Experiment gives Sc4C3 (anti-Th3P4 type, 298 K) a unit cell of a = 7.207 Å.
Experiment gives Ag0.72Dy3GeSe7 (hexagonal) a unit cell of a = 10.271 Å, c = 6.057 Å.